Values from experiment

formula	unit cell (experimental)
KLaS2 (R-3m, α-NaFeO2 type)	a = 4.264 Å
Sr19In8N7 (powder, cubic)	a = 15.61 Å